Reported measurements

By experiment, one obtains for GaSb (optical effective mass, p-type) a hole mass of 0.23 m_e.
By experiment, one obtains for PbTe (weighted average) a hole mass of 0.2 m_e.